Experimental results

In the laboratory, SrTiO3 (n-type, Nb-doped) shows an electron affinity of 3.9 eV.

According to lab measurements, GaN (P63mc, wurtzite, 298 K) has an electron affinity of 4.1 eV.

According to lab measurements, InP (F-43m, zincblende, 298 K) has an electron affinity of 4.5 eV.

In the laboratory, Ar (solid, from V0, the conduction band bottom relative to vacuum, 6 K) shows an electron affinity of -0.4 eV.

In the laboratory, ZnO shows an electron affinity of 4.4 eV.

According to lab measurements, Ta2O5 has an electron affinity of 3.2 eV.

In the laboratory, In2O3 shows an electron affinity of 4.5 eV.

In the laboratory, InAs (298 K) shows an electron affinity of 4.9 eV.